composition, source, Curie-Weiss temperature [K]
"LiMn2O4 (polycrystal, spinel, Curie-Weiss fit above 230 K; likely oxygen-rich, Mn valence about +3.75)", experimental, -276
Dy2Co3Si5, experimental, 8.7
"UBe13 (Fm-3c, polycrystal, NaZn13 type, Curie-Weiss fit above 200 K)", experimental, -68
Ni(SO3NH2)2 (84 to 289.2 K), experimental, 0
"DyCu4Ag (F-43m, polycrystal, AuBe5 type)", experimental, 20
"MnCr2S4 (Fd-3m, spinel)", experimental, -27
VO2, experimental, -720
Co2MnSi, experimental, 1044
"HoP (Fm-3m, NaCl type)", experimental, 4.2
"HoSb (Fm-3m, NaCl type)", experimental, -2.5
CeInPt4, experimental, -225
Cr2WO6 (P42/mnm), experimental, -196
CaLaBaCu2.79Fe0.21O7 (Curie-Weiss fit 80-300 K with constant term), experimental, -7.44
"Co0.999Ni0.001Sb3 (polycrystal, undoped CoSb3 susceptibility subtracted)", experimental, -15.58
"Tb (hexagonal, along c)", experimental, 195
Tb2Co3Si5, experimental, 8.8